Experimental results

ZrSi was studied experimentally, and its formation enthalpy equals -154.9 kJ/mol. As measured, AlF3 (trigonal, 298.15 K) is found to have a formation enthalpy of -1510 kJ/mol. BaH2 (distorted PbCl2 type, 298 K) was studied experimentally, and its formation enthalpy equals -171.5 kJ/mol. NiAl (298 K) was studied experimentally, and its formation enthalpy equals -118.5 kJ/mol. As measured, KO2 (298.15 K) is found to have a formation enthalpy of -284.9 kJ/mol. MnSi was studied experimentally, and its formation enthalpy equals -48.6 kJ/mol. As measured, AlP is found to have a formation enthalpy of -160 kJ/mol. As measured, BN (P63/mmc, hexagonal, 298 K) is found to have a formation enthalpy of -254.4 kJ/mol. MoO2 was studied experimentally, and its formation enthalpy equals -585.2 kJ/mol. As measured, BaO2 (298 K) is found to have a formation enthalpy of -634.3 kJ/mol. As measured, BaO (cubic, 298 K) is found to have a formation enthalpy of -548.1 kJ/mol. CdFe2O4 (298 K) was studied experimentally, and its formation enthalpy equals -1065 kJ/mol. As measured, Li2WO4 (trigonal) is found to have a formation enthalpy of -1604 kJ/mol. As measured, Ga(OH)3 (Im-3, 298.15 K) is found to have a formation enthalpy of -964 kJ/mol. As measured, SrO2 (298 K) is found to have a formation enthalpy of -630.9 kJ/mol. As measured, Mg3N2 (298 K) is found to have a formation enthalpy of -460.8 kJ/mol. NH4ClO4 (solid, 298 K) was studied experimentally, and its formation enthalpy equals -295 kJ/mol. AgF (298 K) was studied experimentally, and its formation enthalpy equals -203.8 kJ/mol. As measured, Sm2O3 is found to have a formation enthalpy of -1818 kJ/mol. BiCl3 was studied experimentally, and its formation enthalpy equals -377 kJ/mol. Mg3Al(CO3)0.5(OH)8(H2O)2.5 (hydrotalcite, 298 K) was studied experimentally, and its formation enthalpy equals -4875.9 kJ/mol. As measured, RbClO4 (orthorhombic, 298 K) is found to have a formation enthalpy of -434.6 kJ/mol. Na2O was studied experimentally, and its formation enthalpy equals -416.4 kJ/mol. AgI (298 K) was studied experimentally, and its formation enthalpy equals -62.2 kJ/mol. FeSiO3 (298 K) was studied experimentally, and its formation enthalpy equals -1196.2 kJ/mol. AgF2 (298 K) was studied experimentally, and its formation enthalpy equals -364.9 kJ/mol. As measured, CdSO4 (298 K) is found to have a formation enthalpy of -935 kJ/mol. As measured, ScAl2 is found to have a formation enthalpy of -141.6 kJ/mol. Cs2O (R-3m, anti-CdCl2 type) was studied experimentally, and its formation enthalpy equals -346 kJ/mol. As measured, NaNO2 (rhombic, 298 K) is found to have a formation enthalpy of -359 kJ/mol. Hg2GeSe3 (298 K) was studied experimentally, and its formation enthalpy equals -151.2 kJ/mol. H2SeO3 (298 K) was studied experimentally, and its formation enthalpy equals -531.3 kJ/mol.